Laboratory data

Task: give the experimental result for Cr0.88Al0.12N (Fm-3m, film, B1 NaCl type, sputtered 600 nm film on Si(100), nanocrystalline).
Answer: Young's modulus 242.1 GPa

Q: What Young's modulus has been measured for SiO2 (amorphous, thermally oxidised nanobeam about 425 nm thick)?
A: 85 GPa.

Q: What Young's modulus has been measured for Al (polycrystal, approximate, hot pressed and extruded powder, 298 K)?
A: 70 GPa.

Task: give the experimental result for Ag (along [111]).
Answer: Young's modulus 115 GPa

Task: give the experimental result for AlN (film, 298 K).
Answer: Young's modulus 323 GPa

Q: What Young's modulus has been measured for BaF2 (Hill average of single-crystal elastic constants, 298 K)?
A: 66.8 GPa.

Q: What Young's modulus has been measured for Be (annealed)?
A: 290 GPa.

Task: give the experimental result for (ZrO2)0.97(Y2O3)0.03 (ceramic, 3 mol% Y2O3, 298 K).
Answer: Young's modulus 205 GPa

Q: What Young's modulus has been measured for MoS2 (suspended nanosheets, 5 to 25 layers, in the basal plane)?
A: 330 GPa.

Task: give the experimental result for MgAl2O4 (ceramic, spinel, density 3.510 g/cm3, 298 K).
Answer: Young's modulus 263.6 GPa

Q: What Young's modulus has been measured for Sn (I41/amd, β (tetragonal))?
A: 44 GPa.

Task: give the experimental result for Cu0.706Zn0.294 (polycrystal, 293 K).
Answer: Young's modulus 100.6 GPa